Laboratory data

InSb (film, 3.6e+15 carriers per cm³, MBE layer on GaAs, 5 um thick, low-temperature buffer, 77 K) | measured | electron mobility 9.84 m²/(V s)
Si (undoped, 300 K) | measured | electron mobility 0.143 m²/(V s)
PbTe (77 K) | measured | electron mobility 3 m²/(V s)
Se (trigonal, 298 K) | measured | electron mobility 0.001 m²/(V s)
CdSe (P63mc, ZnO type, approximate value, 300 K) | measured | electron mobility 0.065 m²/(V s)
ZnSe (highest observed, 300 K) | measured | electron mobility 0.053 m²/(V s)
SiC (F-43m, β, intrinsic, 300 K) | measured | electron mobility 0.1 m²/(V s)
InAs (F-43m, 1e+19 carriers per cm³, zincblende, 300 K) | measured | electron mobility 1.3 m²/(V s)